Experimental results

Si (Ti-related level, for Ti) | experimental | defect level above the valence band 0.31 eV
InSe (acceptor, thermal activation energy, for Zn) | experimental | defect level above the valence band 0.28 eV
GaN (Ga site, for Be) | experimental | defect level above the valence band 0.11 eV
Si (acceptor, substitutional on Si site, for Al) | experimental | defect level above the valence band 0.068 eV
SiC (R3m, 15R, acceptor, one of inequivalent lattice sites, for Ga) | experimental | defect level above the valence band 0.28 eV
Si (for Pt) | experimental | defect level above the valence band 0.3 eV
Si (acceptor, optical, half-value wavelength of photoresponse, for B) | experimental | defect level above the valence band 0.045 eV
GaAs (acceptor, shallow, for Mg) | experimental | defect level above the valence band 0.028 eV
Si (for C interstitial) | experimental | defect level above the valence band 0.27 eV
Si (hole trap, for Fe2V2 complex (two interstitial Fe + divacancy)) | experimental | defect level above the valence band 0.085 eV
Ge (acceptor, for Cd, 78 to 300 K) | experimental | defect level above the valence band 0.16 eV
Si (acceptor, second of two levels, for Zn) | experimental | defect level above the valence band 0.56 eV
GaP (film, vapour phase epitaxial layer, for Ni) | experimental | defect level above the valence band 0.92 eV
GaAs (acceptor, in Li-saturated crystals after cooling, for Li) | experimental | defect level above the valence band 0.023 eV
Ge (for Cu) | experimental | defect level above the valence band 0.045 eV
Si (amorphous, donor, +/0 transition, approximate centre of broad defect band, from mobility edge, for dangling bond) | experimental | defect level above the valence band 0.6 eV